ZnO (film, 7.8e+19 carriers per cm³, Al-doped, n-type, on fused silica, 353 K) by measurement -> Seebeck coefficient -40.41 μV/K
Cu (300 K) by measurement -> Seebeck coefficient 1.84 μV/K
Cu2ZnSn0.85In0.15Se4 (polycrystal, 6e+20 carriers per cm³, sintered bulk) by measurement -> Seebeck coefficient 75 μV/K
Fe2VAl0.95Ge0.05 (negative extremum versus temperature, 250 K) by measurement -> Seebeck coefficient -140 μV/K
Ag (373 K) by measurement -> Seebeck coefficient 1.9 μV/K
Ge0.97Mn0.03Te (polycrystal, 1e+21 carriers per cm³, rhombohedral, p-type, 298 K) by measurement -> Seebeck coefficient 40.34 μV/K
W by measurement -> Seebeck coefficient 2.5 μV/K
AgInO2 (film, 3.3e+20 carriers per cm³, delafossite, Sn-doped, degenerate n-type, 298 K) by measurement -> Seebeck coefficient -51 μV/K
Co3Sn2S2 (R-3m, shandite, approximate value, 300 K) by measurement -> Seebeck coefficient -50 μV/K
HfB2 (298 K) by measurement -> Seebeck coefficient -1.2 μV/K
ZrC by measurement -> Seebeck coefficient -11.3 μV/K
Cu (293 K) by measurement -> Seebeck coefficient 1.82 μV/K